Experimental results

| compound | electron mobility [cm²/(V s)], measured |
|---|---|
| SiC (P63mc, 6H, along c) | 50 |
| GaAs (film, 4e+16 carriers per cm³, n-type, MOCVD, V/III 4, 300 K) | 1952 |
| TiO2 (P42/mnm, rutile, n-type, reduced or Nb-doped, approximate, along c, Hall, 300 K) | 1 |
| InSb (F-43m, 1e+17 carriers per cm³, zincblende, approximate, doping about 1e17 cm-3, 77 K) | 150000 |
| SnO2 (film, 2.4e+20 carriers per cm³, Sb-doped, 500 nm film on SiO2-coated glass, Hall) | 5.6 |
| In2O3 (film, 1.8e+20 carriers per cm³, H-doped, ALD at 100 C, postcrystallized at 150-200 C) | 138 |
| SnO2 (film, 2.2e+20 carriers per cm³, nominally F-doped, CVD at 250 C) | 41.2 |
| Cd2GeO4 (film, 1e+20 carriers per cm³, degenerate n-type) | 9.2 |
| Cd0.19Hg0.81Te (film, 1.5e+16 carriers per cm³, n-type, as-grown by MBE at 110 C, twinned, Hall, 77 K) | 500 |
| Bi12SiO20 (photocarriers, dc field 8.0 kV/cm, drift, 296 K) | 0.014 |
| ZnSe (F-43m, zincblende) | 560 |
| GaN (3.1e+17 carriers per cm³, hexagonal, n-type, Hall) | 430 |
| SiC (hexagonal) | 460 |
| SiC (F-43m, film, 2.7e+15 carriers per cm³, 3C, undoped n-type CVD epilayer on Si(100), Hall, 298 K) | 365 |
| Si (n-type, donor density below 1e14 cm-3, 290 K) | 1501 |
| GaSb (F-43m, zincblende, intrinsic, 300 K) | 5000 |